Reported measurements

Measurements on PtP2 (Pa-3, powder, C2) yield a unit cell of a = 5.69 Å. Measurements on Mg2Nd8Si6O26 (apatite) yield a unit cell of a = 9.45 Å, c = 6.86 Å. By experiment, one obtains for VO1.02 (Fm-3m, NaCl type) a unit cell of a = 4.08 Å. By experiment, one obtains for ZnLu2S4 (olivine type) a unit cell of b = 7.68 Å. Measurements on FeTa2O6 (P42/mnm, powder, trirutile) yield a unit cell of a = 4.75 Å, c = 9.19 Å. By experiment, one obtains for CdS (F-43m, film, cubic (zincblende), chemical bath deposited on ITO, as deposited) a unit cell of a = 5.78 Å. Measurements on LaAlO3 (pseudocubic cell) yield a unit cell of a = 3.79 Å. By experiment, one obtains for Mn3As (D0_d, a and b approximately equal) a unit cell of a = 3.78 Å, b = 3.78 Å. By experiment, one obtains for KAlSi3O8 (microcline) a unit cell of a = 8.58 Å, b = 12.97 Å, c = 7.22 Å. By experiment, one obtains for Bi3NbTiO9 (Aurivillius, orthorhombic) a unit cell of a = 5.43 Å, b = 5.39 Å, c = 25.05 Å. By experiment, one obtains for La0.66(Pb0.67Ca0.33)0.34MnO3 (pseudo-orthorhombic) a unit cell of a = 5.47 Å, b = 5.53 Å, c = 7.79 Å. Measurements on FeSb2O4 (P42/mbc, schafarzikite) yield a unit cell of a = 8.59 Å, c = 5.91 Å. By experiment, one obtains for AlP a unit cell of a = 5.46 Å. Measurements on MoSi2 (I4/mmm, C11b) yield a unit cell of a = 3.2 Å, c = 7.86 Å. Measurements on GdFe4B4 (P4/ncc, tetragonal) yield a unit cell of a = 7.05 Å, c = 27.42 Å. By experiment, one obtains for Y0.7Ca0.3Ba2Cu3O6 (approximate value, x about 0.3) a unit cell of c = 11.81 Å.